composition	heat capacity (experimental) [J/(mol K)]
Ca (mean over 0-100 C, 273 to 373 K)	25
InSb (listed as cv, 300 K)	50
NiCl2 (298 K)	72
C (Fd-3m, diamond, 300 K)	6.2
S (mean over 0-100 C, 273 to 373 K)	22
Be(OH)2 (β)	66
FeS (273 K)	50
WCl6 (298 K)	175